Values from experiment

composition	unit cell (experimental)
BaCoP2O7	a = 5.37 Å, b = 7.58 Å, c = 7.15 Å